Laboratory data

Al2SiO5 (sillimanite, mean of four bonds, tetrahedral site Al2, for Al-O) was studied experimentally, and its bond length equals 1.764 Å.
NaH2PO4 (hydrogen bond with O-O 2.644 A, for O-H) was studied experimentally, and its bond length equals 1.001 Å.
Cd(SCN)2 (for Cd-N) was studied experimentally, and its bond length equals 2.24 Å.
KBr (cation-anion spacing, half the cubic cell edge, for K-Br) was studied experimentally, and its bond length equals 3.29 Å.
As measured, DyOBr (to four Br in same layer, for Dy-Br) is found to have a bond length of 3.19 Å.
Mg3Al2Si3O12 (Ia-3d, garnet (pyrope), mean over coordination polyhedron, for Al-O) was studied experimentally, and its bond length equals 1.887 Å.
As measured, Gd9.33(SiO4)6O2 (P63/m, apatite, shortest distance, 6h Gd to free oxygen, for Gd-O) is found to have a bond length of 2.23 Å.
Rb2O (for Rb-O) was studied experimentally, and its bond length equals 2.92 Å.